Laboratory data

Cu0.85V2O5 (Cm, ε, monoclinic, shortest bond at V2 site, for V-O) | experimental | bond length 1.6 Å
(NH4)2PtCl6 (Fm-3m, K2PtCl6 type, for Pt-Cl) | experimental | bond length 2.31 Å
Cs2NaInF6 (Fm-3m, K2NaCrF6 type, for Na-F) | experimental | bond length 2.413 Å
Y3Fe5O12 (Ia-3d, garnet, longer of two dodecahedral distances, for Y-O) | experimental | bond length 2.43 Å
Mg2SiO4 (Pnma, olivine, mean over SiO4 tetrahedron, for Si-O, 297 K) | experimental | bond length 1.635 Å
Ba1.14Mo8O16 (Mo1-Mo2, distorted cluster, for Mo-Mo) | experimental | bond length 2.847 Å
UO2 (fluorite, for U-O) | experimental | bond length 2.37 Å
Hg2SiF6(H2O)2 (for Hg-Hg) | experimental | bond length 2.495 Å